As measured, Si3N4 (amorphous, film, approximate, with Si, Si's edge is higher) is found to have a size of the valence band offset of 2 eV.
As measured, Al0.25Ga0.75As (approximate composition, with GaAs) is found to have a size of the valence band offset of 0.1 eV.
In0.52Al0.48As (with InP, In0.52Al0.48As's edge is higher) was studied experimentally, and its size of the valence band offset equals 0.19 eV.
Al2O3 (film, ALD film, with Al0.25Ga0.75N, Al0.25Ga0.75N's edge is higher) was studied experimentally, and its size of the valence band offset equals 1.2 eV.
GaN (with AlN, GaN's edge is higher) was studied experimentally, and its size of the valence band offset equals 0.7 eV.
GaN (P63mc, wurtzite, with AlN, GaN's edge is higher) was studied experimentally, and its size of the valence band offset equals 0.5 eV.
GdScO3 (film, with Si, Si's edge is higher) was studied experimentally, and its size of the valence band offset equals 2.5 eV.
As measured, GaAs ((100) face, GaAs c(4x4) starting surface, with Ge) is found to have a size of the valence band offset of 0.48 eV.
As measured, InAs (InAs grown on GaAs, 7% lattice mismatch, with GaAs, InAs's edge is higher) is found to have a size of the valence band offset of 0.17 eV.
As measured, ZnTe (Ge overlayer on f substrate, with Ge, Ge's edge is higher) is found to have a size of the valence band offset of 0.95 eV.
ZnSe (with Si) was studied experimentally, and its size of the valence band offset equals 1.4 eV.
CdS (no intralayer, with Ge, Ge's edge is higher) was studied experimentally, and its size of the valence band offset equals 1.7 eV.
InN (with GaN, along [0001]) was studied experimentally, and its size of the valence band offset equals 0.59 eV.
As measured, CuInSe2 (with CuInTe2) is found to have a size of the valence band offset of 0.85 eV.
As measured, Si (thermally grown amorphous SiO2 on crystalline Si, with SiO2, Si's edge is higher) is found to have a size of the valence band offset of 4.5 eV.
Sc2O3 (film, plasma-enhanced MBE film, with GaN, GaN's edge is higher) was studied experimentally, and its size of the valence band offset equals 0.4 eV.
GaAs (with Si) was studied experimentally, and its size of the valence band offset equals 0.05 eV.
As measured, Al0.48In0.52As (with InP, Al0.48In0.52As's edge is higher, 300 K) is found to have a size of the valence band offset of 0.19 eV.
Ge (n-Ge on p-GaAs heterojunction, with GaAs, Ge's edge is higher) was studied experimentally, and its size of the valence band offset equals 0.56 eV.
In0.53Ga0.47As (film, with TiO2, In0.53Ga0.47As's edge is higher) was studied experimentally, and its size of the valence band offset equals 2.5 eV.
Si (approximate hole barrier at gate oxide, with SiO2, Si's edge is higher) was studied experimentally, and its size of the valence band offset equals 4.9 eV.
As measured, GaSb (with Ge) is found to have a size of the valence band offset of 0.2 eV.
As measured, Ga2O3 (Al2O3 by ALD, with Al2O3, Ga2O3's edge is higher) is found to have a size of the valence band offset of 0.7 eV.
CuBr (with Ge, Ge's edge is higher) was studied experimentally, and its size of the valence band offset equals 0.7 eV.
CdS (film, chemical-bath CdS on co-evaporated CIGS, Cu-poor interface, band bending corrected, with CuIn0.8Ga0.2Se2, CuIn0.8Ga0.2Se2's edge is higher) was studied experimentally, and its size of the valence band offset equals 0.7 eV.
InN (film, wurtzite, after rough correction for strain-induced piezoelectric fields, with GaN, InN's edge is higher) was studied experimentally, and its size of the valence band offset equals 1.1 eV.
As measured, CdS (with Ge, Ge's edge is higher) is found to have a size of the valence band offset of 1.7 eV.
As measured, ZnO ((0001) face, after Ar+ sputtering, metallic Ga clusters present, with GaN, GaN's edge is higher) is found to have a size of the valence band offset of 0.8 eV.
As measured, PbTe ((110) face, amorphous Ge overlayer, staggered gaps, with Ge) is found to have a size of the valence band offset of 0.35 eV.
As measured, ZnSe (with Ge, Ge's edge is higher) is found to have a size of the valence band offset of 1.5 eV.
As measured, (In0.42Ga0.58)2O3 (film, as-deposited ALD Al2O3 on oxide film, before annealing, with Al2O3, (In0.42Ga0.58)2O3's edge is higher, 298 K) is found to have a size of the valence band offset of 0.98 eV.
As measured, Ga0.47In0.53As (with InP) is found to have a size of the valence band offset of 0.35 eV.